Laboratory data

compound	band gap (experimental) [eV]
GaAs (approximate, interband absorption edge E0, cleaved (110) surface, STM electric field modulation spectroscopy)	1.41